Researchers measured Cu3ScS3 (P-3, trigonal) and found that its unit cell is a = 3.76 Å, c = 6.17 Å.
Researchers measured KLaGeS4 (monoclinic, 115 K) and found that its unit cell is a = 6.65 Å, b = 6.68 Å, c = 8.64 Å.
Researchers measured VC (fcc) and found that its unit cell is a = 4.13 Å.
Researchers measured Pb3Bi2S6 (xilingolite, monoclinic, natural mineral) and found that its unit cell is c = 20.65 Å.
When TlSeVO5 is measured, the unit cell is a = 7.16 Å, b = 8.66 Å, c = 7.89 Å.
When YbFeO3 is measured, the unit cell is a = 5.23 Å, b = 5.56 Å, c = 7.57 Å.
Researchers measured Ba2MnFeF9 (tetragonal) and found that its unit cell is a = 20.7 Å, c = 15.51 Å.
Researchers measured V2O5 (orthorhombic) and found that its unit cell is a = 11.5 Å, b = 4.37 Å, c = 3.56 Å.
Researchers measured Ni2Ta9S6 (P-62m) and found that its unit cell is a = 10.13 Å, c = 3.37 Å.
Researchers measured Rb3Lu2Br9 (R-3c, powder, Cs3Tl2Cl9 type) and found that its unit cell is a = 13.32 Å, c = 19.16 Å.
Researchers measured Mg3Si2O5(OH)4 (antigorite, natural serpentinite sample, orthorhombic six-layer cell) and found that its unit cell is a = 5.29 Å.
When Ca5(PO4)2SiO4 (silicocarnotite, Pmcn setting) is measured, the unit cell is c = 6.72 Å.
Researchers measured U2N3 (β, La2O3 type, substoichiometric U2N3-x) and found that its unit cell is a = 3.7 Å.
When PtO2 (β, primitive orthorhombic) is measured, the unit cell is a = 4.49 Å, b = 4.54 Å, c = 3.14 Å.
When Co4Cs7Se8 (Cs7Fe4Te8 type) is measured, the unit cell is a = 19.47 Å, b = 8.8 Å, c = 17.27 Å.
Researchers measured Fe3N (ε, hexagonal close-packed Fe subcell, 293 K) and found that its unit cell is a = 2.72 Å, c = 4.38 Å.
Researchers measured Y2Mg3(SiO4)3 (Ia-3d, garnet) and found that its unit cell is a = 12.12 Å.
When NaNH2BH3 (orthorhombic) is measured, the unit cell is c = 5.65 Å.
Researchers measured SiAs (GaTe type, monoclinic) and found that its unit cell is b = 3.67 Å.
Researchers measured Cr2Hf (Fd-3m, MgCu2 type, marked 1200 in table) and found that its unit cell is a = 7.15 Å.
When CeGaO3 (perovskite, cubic or pseudocubic cell) is measured, the unit cell is a = 3.88 Å.
Researchers measured Tl2Ba2Ca3Cu4O12 (I4/mmm, tetragonal I4/mmm) and found that its unit cell is a = 3.9 Å, c = 42 Å.
When Ag3P11 (monoclinic) is measured, the unit cell is a = 13 Å, b = 7.55 Å, c = 6.61 Å.
When Mg2Cu6Al5 (Pm-3, D8c) is measured, the unit cell is a = 8.31 Å.
Researchers measured PbWO4 (I41/a, stolzite) and found that its unit cell is a = 5.46 Å, c = 12.05 Å.
Researchers measured Mn0.4Er4.6S7 (Y5S7 type) and found that its unit cell is a = 12.57 Å.
When Cu2ZnGeSe4 (I-42m, stannite, 300 K) is measured, the unit cell is a = 5.62 Å, c = 11.06 Å.
Researchers measured Ca5(PO4)3F (P63/m, fluorapatite) and found that its unit cell is a = 9.37 Å, c = 6.89 Å.
When DyPdIn (P-62m, Fe2P type) is measured, the unit cell is a = 7.64 Å, c = 3.77 Å.
Researchers measured Ba3N (P63/mcm, 293 K) and found that its unit cell is a = 7.64 Å, c = 7.05 Å.
When Sn0.92Co0.08Te (SnTe-based solid solution, 8 mol% CoTe) is measured, the unit cell is a = 6.22 Å.
Researchers measured Ba(Zn0.5Os0.5)O3 (Fm-3m, (NH4)3FeF6 type) and found that its unit cell is a = 8.1 Å.